Laboratory data

formula, source, hyperfine field [T]
"Tb3Fe5O12 (garnet, octahedral a site, for Fe, 500 K)", measured, 35.6
"La2Co14B (4c site, for Co, in the basal plane, 4.2 K)", measured, 12.77
"YFe0.5Cr0.5O3 (powder, orthorhombic perovskite, octahedral site, sextet with 38% area, for Fe, 77 K)", measured, 52.7
"Fe23Zr6 (Fm-3m, Fe4 site (32f), for Fe, 298 K)", measured, 21.5
"Fe2O3 (γ (maghemite), Fe site with isomer shift 0.41 mm/s, for Fe, 300 K)", measured, 50
"NiO (Fm-3m, NaCl type, at dilute substitutional 111Cd impurity, extrapolated to 0 K, for Cd)", measured, 22.2
"Pd2MnSn (Fm-3m, polycrystal, L2_1, dilute 111Cd probe at Mn site, for Cd, 10 K)", measured, 7.9
"Fe16N2 (film, Fe-I site (furthest from N), for Fe)", measured, 41.8
"Fe2.977O4 (powder, magnetite, tetrahedral Fe3+ site, cation-deficient, for Fe, 623 K)", measured, 39.1
"YFe11Ti (I4/mmm, ThMn12 type, 8f site, for Fe, 80 K)", measured, 23.4
"Fe (α, for Fe, 298 K)", measured, 33
"CeCo3.2Ni0.8B (2c site, for Co, 4.2 K)", measured, 0.25
"Fe2O3 (powder, ε, tetrahedral site Fe4, for Fe, 298 K)", measured, 26.6
"FeOOH (akaganeite (β), second of three sextets, for Fe, 4.2 K)", measured, 47.8
"Fe3O4 (magnetite, site with isomer shift 0.68 mm/s, for Fe, 300 K)", measured, 46
"Ni (dilute implanted 91mY impurity in Ni host, for Y, 0.01 K)", measured, 5.95
"Fe (Im-3m, bcc, approximate; crystallites in annealed amorphous alloys, for Fe)", measured, 33
"Fe3O4 (Fd-3m, spinel, at dilute substitutional 111Cd impurity, extrapolated to 0 K, for Cd)", measured, 13.9
"YCo4B (2c site, for Co, 4.2 K)", measured, 4.8
"FeOOH (α, for Fe, 300 K)", measured, 38.2
"Co40Fe40Ni20 (powder, fcc, mean of field distribution, mechanically alloyed then annealed, for Fe)", measured, 32.8
"Fe2O3 (maghemite (γ), B (octahedral) site, for Fe, 298 K)", measured, 49.9
"Gd2Fe14C (16k2 site, for Fe, 4.2 K)", measured, 34.9
"Tb2Co7B3 (Co 6i2 site, first of two signals, for Co, 4.2 K)", measured, 1.09
"Y2Fe17 (R-3m, Th2Zn17 type, 6c site, for Fe, 77 K)", measured, 32.1
"Fe2.67O4 (powder, maghemite, octahedral B site, for Fe, 20 K)", measured, 52.7
"Fe (Im-3m, film, bcc, bulk-like part of 6 nm layer on FeRh, after inducing exchange bias, for Fe)", measured, 32.8
"Gd (dilute 119Sn impurity in host, for Sn, 5 K)", measured, 32.6
"Y3Fe5O12 (garnet, tetrahedral A site, for Fe, 0 K)", measured, 47.8
"Fe2.91Sn0.09O4 (powder, spinel, octahedral B0 site, 55 nm particles, for Fe, 78 K)", measured, 50.4
"Tb3Fe5O12 (garnet, tetrahedral d site, for Fe, 500 K)", measured, 27.4
"TmFe4B (2d+2c sites, 2 B neighbours, for Fe, 300 K)", measured, 16.9